Measured properties

By experiment, one obtains for Mg3B7O13Cl (boracite) a birefringence of 0.01.

Measurements on MgCO3 (magnesite) yield a birefringence of 0.208.

Measurements on AlO(OH) (at 589 nm, diaspore, gamma minus alpha) yield a birefringence of 0.048.

Measurements on CaTiSiO5 (at 589 nm, titanite) yield a birefringence of 0.12.

By experiment, one obtains for YPO4 (I41/amd, xenotime) a birefringence of 0.096.

By experiment, one obtains for Ca2B6O11(H2O)5 (colemanite) a birefringence of 0.029.

Measurements on Al2O3 (R-3c, sapphire, green light, optically negative) yield a birefringence of 0.008.

Measurements on Li(N2H5)SO4 (Pna21, at 551 nm, orthorhombic, n_a - n_b, 298 K) yield a birefringence of 0.00235.

Measurements on MgSO4(H2O)7 (at 589 nm, epsomite, gamma minus alpha) yield a birefringence of 0.028.

By experiment, one obtains for KAlSiO4 (at 589 nm, kalsilite) a birefringence of 0.005.

By experiment, one obtains for ZnGeP2 (I-42d, at 199862 nm, chalcopyrite, at 1.5 THz, vertical gradient freeze grown) a birefringence of 0.034.

By experiment, one obtains for AgGaGe5Se12 (Fdd2, at 1064.2 nm, na-nc, biaxial) a birefringence of 0.149.